GeTe (NaCl type (distorted), high-temperature modification GeTe(I), pseudo-cubic cell) | experimental | unit cell a = 6 Å
Cu2ZnSiS4 (orthorhombic, wurtzite-derived) | experimental | unit cell a = 7.44 Å